Experimental results

According to lab measurements, Sm5Fe2B6 (Fe2 on R site, for Fe, 80 K) has a quadrupole splitting of 0.52 mm/s.

According to lab measurements, MnTe (for Te, 82 K) has a quadrupole splitting of 3.2 mm/s.

According to lab measurements, Bi3Fe5O12 (amorphous, for Fe, 298 K) has a quadrupole splitting of 0.87 mm/s.

According to lab measurements, Ni0.9Fe0.1Te2 (P-3m1, powder, CdI2 type, for Fe, 293 K) has a quadrupole splitting of 0.33 mm/s.

According to lab measurements, Fe1.56Al0.44(SO4)3 (powder, mikasaite, natural mineral, for Fe, 290 K) has a quadrupole splitting of 0.34 mm/s.

In the laboratory, Al65Cu20Fe15 (amorphous, film, effective value, as-sputtered, for Fe, 298 K) shows a quadrupole splitting of 0.5 mm/s.

According to lab measurements, FeTiO3 (ilmenite, Fe2+, natural ilmenite in ore, for Fe) has a quadrupole splitting of 0.658 mm/s.

According to lab measurements, FeZn7 (δ1k, for Fe) has a quadrupole splitting of 0.44 mm/s.